Measured properties

[experimental] ZnS: Young's modulus = 74 GPa
[experimental] Cu (polycrystal, drawn wire): Young's modulus = 122.7 GPa
[experimental] Fe0.9985W0.0015 (minor C, Si, Mn, 0.27% Ni impurities, 298 K): Young's modulus = 221.63 GPa
[experimental] Cu (wire, hard or soft, 298 K): Young's modulus = 117 GPa